composition, source, resistivity [μΩ cm]
"TiC (polycrystal, 73 K)", experimental, 71
"TiSi2 (orthorhombic, TiSi2 type, along a, 298 K)", experimental, 11
TiB2 (298 K), experimental, 9
Zn (298 K), experimental, 5.88
Th (298 K), experimental, 13.08
Al (273.2 K), experimental, 2.42
MoO2, experimental, 298.1
"Sn (polycrystal, cast, 293 K)", experimental, 12
"Cu (soft, 293 K)", experimental, 1.754
"Al (99.99% pure, annealed, 293 K)", experimental, 2.7
K (conductivity), experimental, 5.88
Cu0.2281Pd0.7719 (400 K), experimental, 39.35